composition, source, heat capacity [J/(mol K)]
AgNO3 (298 K), lab-measured, 93.05
Na2S2O3(H2O)5 (solid), lab-measured, 409
"Rh (Fm-3m, fcc)", lab-measured, 25.34
Ni3P (298 K), lab-measured, 87.79
Pd, lab-measured, 26.29
AgBr (cubic), lab-measured, 52.38
KI (298 K), lab-measured, 52.78
LiOH (298 K), lab-measured, 49.76
Ag (300 K), lab-measured, 25.17
KI, lab-measured, 52.98
Fe (298 K), lab-measured, 24.98
Na2CO3 (298 K), lab-measured, 112
I2 (298 K), lab-measured, 55.22
Sm, lab-measured, 29.55
BiBr3 (298.15 K), lab-measured, 100.8
TlF (298 K), lab-measured, 55